Measured properties

composition & method & unit cell \\
\hline
Ge2Fe (I4/mcm, C16 type) & experiment & a = 5.91 Å, c = 5 Å \\
NiHPO4(H2O)7 (orthorhombic) & experiment & a = 6.92 Å, b = 6.1 Å, c = 11.17 Å \\
OsSbS (arsenopyrite type, 298 K) & experiment & a = 6.21 Å \\
PdAuScAl (Fm-3m, powder, Heusler-type, Pd-Au disordered, 300 K) & experiment & a = 6.44 Å \\
Mn1.5Fe1.5O4 (Fd-3m, spinel) & experiment & a = 8.52 Å \\
K0.23NbO2.23F0.77 (hexagonal bronze, approximate composition) & experiment & a = 7.54 Å, c = 7.76 Å \\
HgSb4S8 (livingstonite) & experiment & c = 30.57 Å \\
Bi4Se3 & experiment & a = 4.27 Å, c = 39.9 Å \\
Y2Ni3Al7 (hexagonal) & experiment & a = 17.98 Å, c = 4.07 Å \\
Rb2KC60 (fcc, sample No. 1 of two with same nominal composition) & experiment & a = 14.34 Å \\
Sb2Se3 & experiment & a = 11.72 Å \\
Ca(Dy0.5Ta0.5)O3 (perovskite, monoclinic) & experiment & a = 4.03 Å, b = 4.03 Å, c = 4.03 Å \\
Na2Ca4(CO3)5 (P63mc, burbankite, recovered from high pressure) & experiment & a = 10.37 Å, c = 6.26 Å \\
Pd5InP (tetragonal) & experiment & a = 3.93 Å, c = 6.92 Å \\
YBa2Cu3O7 (nominal O7) & experiment & c = 11.66 Å \\
VO2 (P42/ncm, A) & experiment & a = 8.43 Å, c = 7.68 Å \\
Cs2NaScF6 (cubic, perovskite-related) & experiment & a = 8.85 Å \\
ErInAu (P-62m, powder, Fe2P type, sample contained a second phase) & experiment & a = 7.67 Å, c = 3.85 Å \\
Fe3(PO4)2(H2O)8 (vivianite, 298 K) & experiment & a = 10.08 Å, b = 13.43 Å, c = 4.7 Å \\
ThNi5 (P6/mmm, D2d) & experiment & a = 4.94 Å, c = 4 Å \\
La0.65Ce0.35Ni3.55Co0.75Mn0.4Al0.3 & experiment & a = 5.02 Å, c = 4.05 Å \\
B (tetragonal, about 190 atoms per cell, 298 K) & experiment & a = 10.12 Å, c = 14.14 Å \\
Cd2P3Cl (powder) & experiment & a = 7.97 Å, b = 8.98 Å, c = 7.55 Å \\
Lu2O3 (Ia-3, bixbyite) & experiment & a = 10.4 Å \\
Pd3Yb (296 K) & experiment & a = 4.02 Å \\
Ca(Co0.5Os0.5)O3 (orthorhombic) & experiment & a = 5.47 Å, b = 7.7 Å, c = 5.59 Å \\
TlAlSiO4 (ABW zeolite) & experiment & b = 9.4 Å, c = 5.4 Å \\
Te (hexagonal A8, 298 K) & experiment & a = 4.46 Å, c = 5.93 Å \\
Bi2Sr2CaCu2O8 (ceramic, 2212, tetragonal subcell, oxygen content not determined) & experiment & a = 3.81 Å, c = 30.83 Å \\
Ca10(SiO4)2.03(PO4)1.94(SO4)2.03Cl2 (powder, hexagonal) & experiment & a = 9.65 Å, c = 6.84 Å \\
CaAl2SiO6 (Ca Tschermak molecule, diopside type, 298 K) & experiment & a = 9.62 Å, b = 8.66 Å, c = 5.27 Å \\
Yb0.2Co4Sb12 (filled skutterudite) & experiment & a = 9.05 Å \\